Measured properties

compound	electron mobility (measured) [cm²/(V s)]
Si (purest material available, drift, 300 K)	1450
PbSe (Fm-3m, 1.5e+20 carriers per cm³, rock-salt, n-type, Sb-doped, Hall, 298 K)	190
CoSi (n-type, approximate, 300 K)	43
Bi2S3 (polycrystal, 3.5e+19 carriers per cm³, n-type, doped with 1.0 mol% PbBr2, Hall, 298 K)	14
Ce0.075Co4Sb12 (1.4e+20 carriers per cm³, filled skutterudite, n-type, Ce-filled, Hall, 298 K)	41
GaAs (film, 2.7e+15 carriers per cm³, undoped n-type LPE layer, Hall, 300 K)	6710
Au (film, film much thicker than mean free path, Hall, 298 K)	18
GaP0.8As0.2 (1.3e+18 carriers per cm³, Te and Zn doped, 125 K)	80